Reported measurements

- La (P63/mmc, A3 (hexagonal), 298 K): standard entropy (lab-measured) 57.3 J/(mol K)
- Fe0.95O (Fm-3m, NaCl type, 298 K): standard entropy (lab-measured) 58.79 J/(mol K)
- NH4ReO4 (298 K): standard entropy (lab-measured) 232.6 J/(mol K)
- KClO3 (monoclinic, 298 K): standard entropy (lab-measured) 143 J/(mol K)
- NiO (α, NaCl type, 298 K): standard entropy (lab-measured) 38 J/(mol K)
- Ba(ClO3)2: standard entropy (lab-measured) 234 J/(mol K)
- HgI2 (298 K): standard entropy (lab-measured) 181.2 J/(mol K)
- W (Im-3m, bcc, 298 K): standard entropy (lab-measured) 33.5 J/(mol K)
- TaCl5 (monoclinic): standard entropy (lab-measured) 236 J/(mol K)
- MnS2 (cubic, 298 K): standard entropy (lab-measured) 99.9 J/(mol K)
- FeO (wustite): standard entropy (lab-measured) 57.49 J/(mol K)
- KO2 (298 K): standard entropy (lab-measured) 122 J/(mol K)
- CuSO4(H2O) (P-1, 298.15 K): standard entropy (lab-measured) 146 J/(mol K)
- GeP (298 K): standard entropy (lab-measured) 61.086 J/(mol K)
- Ca2Al2SiO7 (298 K): standard entropy (lab-measured) 198.3 J/(mol K)
- MnBr2(H2O)4 (monoclinic, 298 K): standard entropy (lab-measured) 293 J/(mol K)
- Co3S4 (cubic, 298 K): standard entropy (lab-measured) 184.1 J/(mol K)
- U (orthorhombic, 298 K): standard entropy (lab-measured) 50.2 J/(mol K)
- HgO (red, hexagonal, 298 K): standard entropy (lab-measured) 71.1 J/(mol K)
- NbCl5 (monoclinic, 298 K): standard entropy (lab-measured) 214.2 J/(mol K)
- Na2Si2O5 (298 K): standard entropy (lab-measured) 164.85 J/(mol K)
- SiO2 (quartz, 298.15 K): standard entropy (lab-measured) 41.84 J/(mol K)
- AgBiSe2 (298 K): standard entropy (lab-measured) 205 J/(mol K)
- Mn(OH)2 (amorphous, 298 K): standard entropy (lab-measured) 99 J/(mol K)
- MgSO4(H2O)7 (298 K): standard entropy (lab-measured) 372 J/(mol K)
- Be3N2 (298 K): standard entropy (lab-measured) 33.4 J/(mol K)
- PbWO4 (tetragonal): standard entropy (lab-measured) 168 J/(mol K)
- BaS (298 K): standard entropy (lab-measured) 78.24 J/(mol K)
- CuFeO2: standard entropy (lab-measured) 88.7 J/(mol K)
- MgBr2 (298 K): standard entropy (lab-measured) 117 J/(mol K)
- Hg2Cl2 (tetragonal): standard entropy (lab-measured) 192 J/(mol K)
- K2SO4 (Pnma, arcanite, orthorhombic): standard entropy (lab-measured) 175.6 J/(mol K)